Experimental results

compound & method & static permittivity \\
\hline
K0.8Na0.2NbO3 (orthorhombic, clamped, poled along [001]C, multidomain, along c, 298 K) & experiment & 141 \\
HfO2 (amorphous, film, ALD film on Si, Ru electrode) & experiment & 18.8 \\
KH2AsO4 (clamped, along c) & experiment & 19 \\
La6Mg4Nb2W2O24 (ceramic, at 5.4 GHz) & experiment & 25 \\
Sr0.5Ba0.5Nb2O6 (along c) & experiment & 380 \\
KH2PO4 (unclamped (constant stress), in the basal plane, 298 K) & experiment & 42 \\
PbTiO3 (film, (001) epitaxial film on Pt/MgO, along c) & experiment & 97 \\
Ca0.64La0.36Ti0.64Ga0.36O3 (ceramic, at microwave frequency) & experiment & 46.5 \\
SiO2 (α-quartz, in the basal plane) & experiment & 4.53 \\
GaP (F-43m, zincblende, low frequency) & experiment & 11.1 \\
Ca2PrTaO6 (ceramic, at microwave frequency) & experiment & 24 \\
LiNbO3 (unclamped, congruent Li/Nb=0.972, along c) & experiment & 27.8 \\